Reported measurements

formula, source, superconducting temperature [K]
"NdBaSrCu3O6.9 (tetragonal, oxygen content approximate)", experimental, 74